Reported measurements

Er2(SO4)3 by measurement -> Curie-Weiss temperature -2 K
K8(AlSiO4)6 (sodalite) by measurement -> Curie-Weiss temperature -400 K
MnF2 (body-centred tetragonal cation lattice) by measurement -> Curie-Weiss temperature -82 K
CoSO4 (Curie-Weiss fit to paramagnetic susceptibility) by measurement -> Curie-Weiss temperature -45 K
CoF2 (powder) by measurement -> Curie-Weiss temperature -52.7 K
FeBr2 (P-3m1) by measurement -> Curie-Weiss temperature 6 K
CoF2 (P42/mnm, rutile) by measurement -> Curie-Weiss temperature -52.7 K
Er1.63Ni21B6 (fit 50-400 K) by measurement -> Curie-Weiss temperature -6.02 K
MnTe2 by measurement -> Curie-Weiss temperature -520 K
YBaCo4O7 (P31c, trigonal, approximate; Curie-Weiss fit above 313 K, oxygen-stoichiometric) by measurement -> Curie-Weiss temperature -500 K
Ho3Rh2 (polycrystal, Y3Rh2 type) by measurement -> Curie-Weiss temperature 11 K
Ni0.6088Cu0.3208Si0.0704 (fcc, modified Curie-Weiss fit with Pauli term) by measurement -> Curie-Weiss temperature 17 K